SnCl4(H2O)5 (monoclinic) | measured | unit cell a = 12.29 Å, b = 10.03 Å, c = 8.7 Å
FeSbS (gudmundite, B21/d setting, 298 K) | measured | unit cell a = 10 Å, b = 5.93 Å, c = 6.73 Å
Th7S12 (P63/m, Th7S12 type, S/Th = 1.71) | measured | unit cell a = 11.06 Å, c = 3.99 Å
AuAl (mP8) | measured | unit cell a = 6.42 Å, b = 3.33 Å, c = 6.34 Å
FeSO4(H2O)7 (melanterite) | measured | unit cell a = 14.07 Å, b = 6.5 Å, c = 11.04 Å
Ba(Pr0.5Ta0.5)O3 (perovskite) | measured | unit cell a = 4.27 Å
(Ni0.852Co0.148)3(Al0.783Ti0.129Nb0.088) (powder, γ′, extracted from superalloy, simplified composition) | measured | unit cell a = 3.59 Å
DyBa2Cu3O7 (orthorhombic 123 structure, oxygen content 7-δ) | measured | unit cell a = 3.83 Å, b = 3.88 Å, c = 11.71 Å
Cs2Hg3Se4 (orthorhombic) | measured | unit cell a = 12.05 Å, b = 6.46 Å, c = 14.77 Å
Ca(Al0.84Ti0.16)12O19 | measured | unit cell a = 5.6 Å, c = 22 Å
Er (P63/mmc, hcp, 301 K) | measured | unit cell a = 3.56 Å, c = 5.6 Å
SrEu2Fe2O7 (P42/mnm) | measured | unit cell a = 5.51 Å, c = 19.88 Å
RuNb (P4/mmm, β' martensite, tetragonal, intermediate-temperature phase) | measured | unit cell c = 3.31 Å
Ce3NiGe2 (La3NiGe2 type) | measured | unit cell a = 11.92 Å, b = 4.31 Å, c = 11.62 Å
ZrMn2 (P63/mmc, C14) | measured | unit cell a = 5.04 Å, c = 8.25 Å
Nd2(SO4)3(H2O)5 (monoclinic C2/c) | measured | unit cell a = 15.7 Å, b = 9.59 Å, c = 10.26 Å